Measured properties

[experimental] KF (cubic): linear thermal expansion coefficient = 31.4 10⁻⁶/K